Values from experiment

Ca3SiO5 (monoclinic M_II) was studied experimentally, and its monoclinic angle β equals 90 °.
OsAsTe (arsenopyrite type, 298 K) was studied experimentally, and its monoclinic angle β equals 113 °.
As measured, Rb2CdP2Se6 (monoclinic) is found to have a monoclinic angle β of 98 °.
As measured, SN (polymeric (SN)x) is found to have a monoclinic angle β of 110 °.
As measured, NaK2BP2 (monoclinic) is found to have a monoclinic angle β of 121 °.
Fe2Al9Si4O23(OH) (staurolite, 298 K) was studied experimentally, and its monoclinic angle β equals 90 °.
NbI5 (monoclinic) was studied experimentally, and its monoclinic angle β equals 109 °.
As2S3 (As2S3 type (D5_f)) was studied experimentally, and its monoclinic angle β equals 110 °.
FeSO4(H2O) (powder, szomolnokite) was studied experimentally, and its monoclinic angle β equals 116 °.
As measured, LiCr0.10Mn0.90O2 (powder, monoclinic) is found to have a monoclinic angle β of 116 °.
As measured, FeAsS (arsenopyrite) is found to have a monoclinic angle β of 112 °.
Y2CaBe2Si2O10 (minasgeraisite-(Y)) was studied experimentally, and its monoclinic angle β equals 90 °.
Bi2Se3 (polycrystal, monoclinic P2_1/m, metastable (quenched from 7.7 GPa)) was studied experimentally, and its monoclinic angle β equals 115 °.
Sr2Na2Al2(PO4)F9 (böggildite) was studied experimentally, and its monoclinic angle β equals 108 °.
As measured, (La0.20Sm0.20Dy0.21Er0.20Nd0.19)2O3 (powder, B-type (monoclinic, Sm2O3 type), after high-temperature XRD experiments, 298 K) is found to have a monoclinic angle β of 101 °.
As measured, Na3AgSnSe4 (monoclinic) is found to have a monoclinic angle β of 104 °.
As measured, PbMn8O16 (coronadite) is found to have a monoclinic angle β of 90 °.
As measured, Cr2Ho2C3 is found to have a monoclinic angle β of 106 °.
As measured, SrGa2As2 (monoclinic, 200 K) is found to have a monoclinic angle β of 96 °.
As measured, NaB(OH)4 (P21/a setting) is found to have a monoclinic angle β of 112 °.
Sr4Pb1.5Sb5O5Se8 (monoclinic) was studied experimentally, and its monoclinic angle β equals 95 °.
Bi5Cu4S10 was studied experimentally, and its monoclinic angle β equals 108 °.
Na3HSiO4(H2O) (296 K) was studied experimentally, and its monoclinic angle β equals 106 °.
SrTi(PO4)2 (298 K) was studied experimentally, and its monoclinic angle β equals 116 °.